Reported measurements

[lab-measured] Sn (alpha): elastic constant C11 = 69 GPa
[lab-measured] Fe (298 K): elastic constant C11 = 241 GPa
[lab-measured] HgS (α, 300 K): elastic constant C11 = 35 GPa
[lab-measured] MgAl2O4 (Fd-3m, spinel, adiabatic, synthetic crystal, 298 K): elastic constant C11 = 290.99 GPa
[lab-measured] PbSe (Fm-3m, rock salt, 195.8 K): elastic constant C11 = 133.7 GPa
[lab-measured] Nb (bcc): elastic constant C11 = 236 GPa
[lab-measured] V (Im-3m, bcc, 300 K): elastic constant C11 = 228 GPa
[lab-measured] C (Fd-3m, diamond): elastic constant C11 = 1040 GPa
[lab-measured] NH4LiSO4 (285.15 K): elastic constant C11 = 41.61 GPa
[lab-measured] Nb (bcc): elastic constant C11 = 247 GPa
[lab-measured] LiBr (300 K): elastic constant C11 = 39.2 GPa
[lab-measured] LiNbO3 (R3c, congruent composition): elastic constant C11 = 201.8 GPa
[lab-measured] NaCl (298 K): elastic constant C11 = 47.7 GPa
[lab-measured] SrMoO4 (tetragonal, 298 K): elastic constant C11 = 119 GPa
[lab-measured] Ti0.21V0.79 (Im-3m, bcc, 300 K): elastic constant C11 = 196.6 GPa
[lab-measured] ZnTe (298 K): elastic constant C11 = 71.1 GPa
[lab-measured] MnO (Fm-3m, rocksalt, just above Neel temperature (about 117 K)): elastic constant C11 = 176.8 GPa
[lab-measured] LiF (4 K): elastic constant C11 = 124.45 GPa
[lab-measured] (Fe0.76Mg0.21Ca0.03)3Al2Si3O12 (Ia-3d, garnet): elastic constant C11 = 306.2 GPa
[lab-measured] Ag (Fm-3m, fcc, 100 K): elastic constant C11 = 129.8 GPa
[lab-measured] K: elastic constant C11 = 4.14 GPa
[lab-measured] KB5O8(H2O)4 (293 K): elastic constant C11 = 58.2 GPa
[lab-measured] Si3N4 (amorphous, film, isotropic PECVD film, 497 nm thick, density 2.5 g/cm3): elastic constant C11 = 189 GPa
[lab-measured] Cd (hexagonal, 298 K): elastic constant C11 = 108 GPa
[lab-measured] GaAs (adiabatic, suggested value, 77 K): elastic constant C11 = 121.5 GPa
[lab-measured] Nb3Sn (24.5 at.% Sn, 300 K): elastic constant C11 = 253.8 GPa
[lab-measured] Cu (80 K): elastic constant C11 = 174.2 GPa
[lab-measured] UO2 (uraninite, 298 K): elastic constant C11 = 389 GPa
[lab-measured] Nb (300 K): elastic constant C11 = 247 GPa
[lab-measured] MgO(Al2O3)2.6 (spinel, 298 K): elastic constant C11 = 298.6 GPa
[lab-measured] Pd (cubic, 298 K): elastic constant C11 = 224 GPa
[lab-measured] Cu0.71Zn0.29 (Fm-3m, A1, adiabatic, 298 K): elastic constant C11 = 152.1 GPa